Values from experiment

Experiments find that Si (acceptor, for Ga) has a defect level above the valence band of 0.075 eV.
Experiment gives GaAs (simple acceptor, for Be) a defect level above the valence band of 0.03 eV.
Experiment gives Si (Ti-related level, for Ti) a defect level above the valence band of 0.26 eV.
Experiments find that GaP (first acceptor, substitutional, for Fe) has a defect level above the valence band of 0.82 eV.
Experiments find that InP (film, hole trap, thermal activation energy, tentative assignment, for Mg-related complex) has a defect level above the valence band of 0.4 eV.
Experiment gives GaAs (shallow acceptor ionization energy, for Zn) a defect level above the valence band of 0.0305 eV.
Experiment gives Si (acceptor, for O) a defect level above the valence band of 0.41 eV.
Experiment gives Si (double donor, +/++, interstitial, for V) a defect level above the valence band of 0.32 eV.